Values from experiment

## SrF2 (298 K)
Measured results
unit cell: a = 5.798 Å

## (PbS)1.12VS2 (monoclinic misfit layer, PbS sublattice)
Measured results
unit cell: c = 11.809 Å

## Rh2O3 (II, orthorhombic Pbna, 298 K)
Measured results
unit cell: b = 5.381 Å

## Ca0.997Mg0.769Fe0.221Mn0.013(CO3)2 (R-3, ankerite)
Measured results
unit cell: a = 4.812 Å, c = 16.042 Å

## Ba(Mn0.5Re0.5)O3 ((NH4)3FeF6 type)
Measured results
unit cell: a = 8.18 Å

## Al2O3 (η)
Measured results
unit cell: a = 7.92 Å

## Li0.5Fe1.25Mn1.25O4 (spinel, slowly cooled)
Measured results
unit cell: a = 8.378 Å

## S (α, 298 K)
Measured results
unit cell: a = 10.464 Å, b = 12.866 Å, c = 24.486 Å

## BaFe12O19 (magnetoplumbite)
Measured results
unit cell: a = 5.88 Å, c = 23.2 Å

## SrTiO3 (cubic)
Measured results
unit cell: a = 3.904 Å

## MgP4O11
Measured results
unit cell: a = 9.67 Å

## I (orthorhombic)
Measured results
unit cell: a = 4.774 Å, b = 7.25 Å, c = 9.772 Å

## W0.90Cr0.10 (Im-3m, polycrystal, bcc, solid-solution matrix of sintered alloy, composition inferred from lattice constant, 298 K)
Measured results
unit cell: a = 3.139 Å

## Rb2CdMn(BeF4)3 (P213, langbeinite type)
Measured results
unit cell: a = 10.285 Å

## Ca(NO3)2(H2O)4 (nitrocalcite)
Measured results
unit cell: a = 14.48 Å, b = 9.16 Å, c = 6.285 Å

## NaSCN
Measured results
unit cell: a = 13.38 Å, b = 4.09 Å, c = 5.66 Å